formula, source, superconducting temperature [K]
"ZrV2 (Fd-3m, C-15)", lab-measured, 9.6
"Ba8Si46 (Pm-3n, clathrate, synthesized under high pressure)", lab-measured, 8